Values from experiment

formula & method & refractive index \\
\hline
Nb (at 451 nm) & experiment & 2.66 \\